Experimental results

## Pr (P63/mmc, dhcp, 300 K)
Experimental results
shear modulus: 15 GPa

## Al (polycrystal, commercial purity, annealed)
Experimental results
shear modulus: 27 GPa

## Bi (R-3m, α-As type)
Experimental results
shear modulus: 13 GPa

## SiO2 (amorphous, fused quartz, 298 K)
Experimental results
shear modulus: 31 GPa

## Na0.52WO3 (cubic, Hill average from measured single-crystal constants, 521 K)
Experimental results
shear modulus: 130 GPa

## Al (approximate typical value)
Experimental results
shear modulus: 25 GPa

## LiF (Fm-3m, polycrystal, NaCl structure, Voigt-Reuss-Hill average of single-crystal constants, 298 K)
Experimental results
shear modulus: 49 GPa

## CaWO4 (tetragonal, Hill average of measured adiabatic single-crystal elastic constants, 295 K)
Experimental results
shear modulus: 37 GPa

## Cu (approximate, sample dependent)
Experimental results
shear modulus: 45 GPa

## WC
Experimental results
shear modulus: 280 GPa

## Fe0.9934V0.0066 (minor C, Si, Mn, 0.27% Ni impurities, 298 K)
Experimental results
shear modulus: 82 GPa

## B4C (ceramic, typical polycrystalline ceramic, density 2.52 g/cm3)
Experimental results
shear modulus: 191 GPa

## Al (Fm-3m, fcc)
Experimental results
shear modulus: 26 GPa

## Ni2SiO4 (spinel, 298 K)
Experimental results
shear modulus: 106 GPa

## Al (polycrystal)
Experimental results
shear modulus: 26 GPa

## Fe (α, along [100])
Experimental results
shear modulus: 116 GPa

## SiC (ceramic, hexagonal (α), high purity, hot-pressed powder, 293 K)
Experimental results
shear modulus: 192 GPa

## B2O3 (amorphous, glass, 543 K)
Experimental results
shear modulus: 5.8 GPa

## Tm (hexagonal)
Experimental results
shear modulus: 30 GPa

## Ti2AlN (MAX phase, hexagonal)
Experimental results
shear modulus: 124 GPa

## (PbS)1.18(TiS2)2 (polycrystal, G1, interlayer shear, from VT1 and density, textured polycrystal, in the basal plane)
Experimental results
shear modulus: 5.9 GPa

## Au (torsion modulus, rod axis along given direction, along [100])
Experimental results
shear modulus: 40 GPa

## SiO2 (amorphous, fused quartz, rounded representative value)
Experimental results
shear modulus: 30 GPa

## Be (P63/mmc, hcp)
Experimental results
shear modulus: 160 GPa